Measured properties

As measured, Co2MnGe (Fm-3m, L2_1 Heusler, bulk) is found to have a unit cell of a = 5.743 Å.
As measured, BaTi0.96Fe0.04O3 (P4mm, ceramic, tetragonal perovskite, 298 K) is found to have a unit cell of a = 3.988 Å, c = 4.004 Å.
As measured, Sc4I6C2 is found to have a unit cell of a = 10.803 Å, b = 13.959 Å, c = 10.793 Å.
As measured, CoGd2Co2Ge3O12 (Ia-3d, garnet) is found to have a unit cell of a = 12.402 Å.
As measured, Au4Mn (I4/m, Ni4Mo type, ordered) is found to have a unit cell of a = 6.446 Å, c = 4.04 Å.
As measured, LiEuH3 (perovskite) is found to have a unit cell of a = 3.796 Å.
UAlNiH2.74 (P-62m, Fe2P type) was studied experimentally, and its unit cell equals a = 7.223 Å, c = 3.953 Å.
InCl2 (orthorhombic) was studied experimentally, and its unit cell equals a = 9.64 Å, b = 10.54 Å, c = 6.85 Å.
(SnSe)1.15(V1.14Se2)2 (film, VSe2 sublattice of misfit layer compound) was studied experimentally, and its unit cell equals a = 3.424 Å.
As measured, Ag3AsO4 (P-43n, cubic (H2_1)) is found to have a unit cell of a = 6.12 Å.
As measured, Mo (Im-3m, bcc, 293 K) is found to have a unit cell of a = 3.147 Å.
Ce3Cl(SiS4)2 (monoclinic) was studied experimentally, and its unit cell equals c = 10.984 Å.